Experiments find that Ni (K1, with K2 taken as 0, 298 K) has a magnetic anisotropy constant of -0.0047 MJ/m³.
Experiment gives Mg0.94Fe2.06O4 (low saturation magnetisation sample, 298 K) a magnetic anisotropy constant of -0.0046 MJ/m³.
Experiment gives Y2.9La0.1Fe3.8Ga1.2O12 (film, uniaxial Ku of film, not cubic K1, epitaxial on (111) Gd3Ga5O12) a magnetic anisotropy constant of 0.00026 MJ/m³.
Experiment gives Fe0.15Co0.25Ni0.60 (Fm-3m, fcc, K1; alloy percentages not stated as at.% or wt.%, 671 K) a magnetic anisotropy constant of -0.00033 MJ/m³.
Experiments find that Fe (Im-3m, bcc, 4.2 K) has a magnetic anisotropy constant of 0.0543 MJ/m³.
Experiment gives Ni (cubic, 298 K) a magnetic anisotropy constant of -0.005 MJ/m³.
Experiments find that Co0.65Ni0.35 (K1, 293 K) has a magnetic anisotropy constant of -0.0258 MJ/m³.
Experiments find that Fe0.1Co0.1Ni0.8 (K1, 473 K) has a magnetic anisotropy constant of -0.0002 MJ/m³.
Experiments find that Fe0.105Co0.397Ni0.498 (K1; composition converted from mass %, 473 K) has a magnetic anisotropy constant of -0.0054 MJ/m³.
Experiments find that Fe2O3 (γ, K1, 298 K) has a magnetic anisotropy constant of -0.005 MJ/m³.
Experiments find that CeCo3.5Cu1.0Fe0.5 has a magnetic anisotropy constant of 2.9 MJ/m³.
Experiment gives Ni0.3Zn0.45Fe2.25O4 (K1, 88 K) a magnetic anisotropy constant of -0.016 MJ/m³.